Researchers measured SnO2 (cassiterite, for Sn, 298 K) and found that its quadrupole splitting is 0.4 mm/s.
When CdGa2Te4 (for Te) is measured, the quadrupole splitting is 3.4 mm/s.
Researchers measured AuF3 (liquid helium temperature, for Au) and found that its quadrupole splitting is 2.7 mm/s.
Researchers measured Fe2Al4Si5O18 (cordierite, main Fe2+ doublet, octahedral site, for Fe, 298 K) and found that its quadrupole splitting is 2.3 mm/s.
Researchers measured FeZnF5(H2O)2 (for Fe, 195 K) and found that its quadrupole splitting is 0.58 mm/s.
When CaLaBaCu2.85Fe0.15O7 (P4/mmm, doublet A, Fe at Cu(1) chain site, fourfold oxygen coordination, for Fe, 298 K) is measured, the quadrupole splitting is 1.7 mm/s.
When Be3Al2Si6O18 (P6/mcc, powder, beryl (emerald), dilute Fe2+ impurity at Al site, natural Bahia emerald, for Fe, 298 K) is measured, the quadrupole splitting is 2.7 mm/s.
Researchers measured Li5NpO6 (for Np, 4.2 K) and found that its quadrupole splitting is 35 mm/s.